Experimental results

compound, source, plasma energy [eV]
"K2Pt(CN)4Br0.3(H2O)3 (light polarised along Pt chains, along c)", measured, 2.88
"La0.667Ca0.333MnO3 (Drude plasma energy, still strongly temperature dependent at 78 K, 78 K)", measured, 3.25